Values from experiment

composition, source, density [g/cm³]
Bi12GeO20 (I23), lab-measured, 9.232
NiO (bunsenite), lab-measured, 6.809
Sr(Co0.5Sb0.5)O3 (perovskite-type), lab-measured, 6.133
Tm (293 K), lab-measured, 9.319
RbOH (284 K), lab-measured, 3.202
"Sr8Ga16Ge30 (Pm-3n, type-I clathrate)", lab-measured, 5.36
MgCO3 (magnesite), lab-measured, 3.05
"K6V10O28(H2O)10 (P-1, calculated from X-ray cell)", lab-measured, 2.634